{"formula": "Tb (α, 298 K)", "source": "measured", "heat capacity [J/(mol K)]": 29}
{"formula": "Se (α, 298.15 K)", "source": "measured", "heat capacity [J/(mol K)]": 25}